Experimental results

Task: give the experimental result for SO3 (β).
Answer: heat of fusion 10.46 kJ/mol

Q: What heat of fusion has been measured for SrI2?
A: 20 kJ/mol.

Q: What heat of fusion has been measured for NaIO3?
A: 35.1 kJ/mol.

Q: What heat of fusion has been measured for Th?
A: 15 kJ/mol.

Task: give the experimental result for Na2TiO3.
Answer: heat of fusion 70.691 kJ/mol

Task: give the experimental result for U.
Answer: heat of fusion 8.54 kJ/mol

Task: give the experimental result for NaClO3 (cubic).
Answer: heat of fusion 22.59 kJ/mol

Task: give the experimental result for Cu (Fm-3m, fcc).
Answer: heat of fusion 13.263 kJ/mol

Q: What heat of fusion has been measured for Te (trigonal)?
A: 17.5 kJ/mol.

Q: What heat of fusion has been measured for TlI (cubic)?
A: 14.7 kJ/mol.

Q: What heat of fusion has been measured for CaF2?
A: 29.706 kJ/mol.

Task: give the experimental result for Mn2SiO4 (orthorhombic).
Answer: heat of fusion 89.62 kJ/mol

Q: What heat of fusion has been measured for MgF2 (P42/mnm, sellaite)?
A: 58.1 kJ/mol.

Task: give the experimental result for H2O (ice).
Answer: heat of fusion 6.007 kJ/mol

Task: give the experimental result for Rb (Im-3m, bcc).
Answer: heat of fusion 2.2 kJ/mol

Task: give the experimental result for LiH.
Answer: heat of fusion 23.1 kJ/mol

Q: What heat of fusion has been measured for Tc2O7?
A: 48.116 kJ/mol.

Task: give the experimental result for NaFeO2.
Answer: heat of fusion 49.4 kJ/mol

Task: give the experimental result for N2 (solid).
Answer: heat of fusion 0.7 kJ/mol

Q: What heat of fusion has been measured for Rb (Im-3m, bcc)?
A: 2.31 kJ/mol.

Task: give the experimental result for H2O (ice).
Answer: heat of fusion 6.0068 kJ/mol

Task: give the experimental result for NaCl (Fm-3m, B1).
Answer: heat of fusion 28.2 kJ/mol

Q: What heat of fusion has been measured for Tl?
A: 4.31 kJ/mol.

Task: give the experimental result for PbF2.
Answer: heat of fusion 14.73 kJ/mol